Values from experiment

Task: give the experimental result for MgF2 (film, at 590 nm).
Answer: refractive index 1.37

Task: give the experimental result for C (Fd-3m, film, at 486 nm, diamond, CVD film).
Answer: refractive index 2.44

Q: What refractive index has been measured for Ca5(PO4)3F (P63/m, at 589 nm, apatite, Nd-doped, in the basal plane)?
A: 1.634.

Task: give the experimental result for LiTaO3 (at 3390 nm, trigonal 3m, in the basal plane).
Answer: refractive index 2.06